Measured properties

| formula | monoclinic angle β [°], experimental |
|---|---|
| Ni44Co6Mn40Sn10 (monoclinic martensite) | 87.05 |
| FeYb4S7 (Y5S7 type) | 105.31 |
| CrBr2 (CrBr2 type, monoclinic) | 93.88 |
| LiScSi2O6 (pyroxene (spodumene structure)) | 110.28 |